{"formula": "MgZn2", "source": "measured", "melting point [°C]": 588}
{"formula": "TiB (Pnma, FeB type, incongruent (peritectic))", "source": "measured", "melting point [°C]": 2180}
{"formula": "BaAl2O4", "source": "measured", "melting point [°C]": 1820}
{"formula": "FeTe2 (ε orthorhombic, incongruent (peritectic))", "source": "measured", "melting point [°C]": 649}
{"formula": "CdTe (maximum melting point, under own vapour pressure)", "source": "measured", "melting point [°C]": 1090}
{"formula": "BaFe12O19 (P63/mmc, magnetoplumbite)", "source": "measured", "melting point [°C]": 1390}
{"formula": "HfC (fcc)", "source": "measured", "melting point [°C]": 3950}
{"formula": "WOBr4", "source": "measured", "melting point [°C]": 322}